Laboratory data

Task: give the experimental result for Al2TiO5 (at 589 nm, orthorhombic, least principal value).
Answer: refractive index 2

Q: What refractive index has been measured for Mg5(SiO4)2(OH)2 (P21/c, at 589 nm, chondrodite, synthetic, least principal value)?
A: 1.6.

Task: give the experimental result for BaFe(Si2O5)2 (at 589 nm, middle principal value).
Answer: refractive index 1.6

Task: give the experimental result for P2O5 (at 589 nm, orthorhombic, middle principal value).
Answer: refractive index 1.6

Q: What refractive index has been measured for Cu2O (Pn-3m, cuprite, red light, 298 K)?
A: 2.8.

Task: give the experimental result for Ni(OH)2 (P-3m1, at 589 nm, theophrastite, approximate, along c).
Answer: refractive index 1.8

Task: give the experimental result for Al2SiO5 (at 589 nm, andalusite, natural, 1.1% of Al replaced by Mn, Fe, Ti, middle principal value).
Answer: refractive index 1.6

Q: What refractive index has been measured for MgAlBO4 (at 589 nm, sinhalite, natural gem, some iron, greatest principal value)?
A: 1.7.

Q: What refractive index has been measured for YAlO3 (greatest principal value)?
A: 1.9.

Task: give the experimental result for Al2SiO4F2 (at 589 nm, topaz, least principal value).
Answer: refractive index 1.6

Q: What refractive index has been measured for (PbCO3)2Pb(OH)2 (hexagonal, along c)?
A: 1.9.

Task: give the experimental result for Na3CaPSiO7 (P2/c, at 589 nm, clinophosinaite, greatest principal value).
Answer: refractive index 1.6

Task: give the experimental result for CaCO3 (R-3c, at 589 nm, calcite, relative to air, in the basal plane, 293 K).
Answer: refractive index 1.7

Task: give the experimental result for FeO(OH) (at 589 nm, goethite, greatest principal value).
Answer: refractive index 2.4

Q: What refractive index has been measured for Co3(AsO4)2(H2O)8 (C2/m, at 589 nm, erythrite, greatest principal value)?
A: 1.7.

Q: What refractive index has been measured for KAlSi3O8 (at 589 nm, microcline, middle principal value)?
A: 1.5.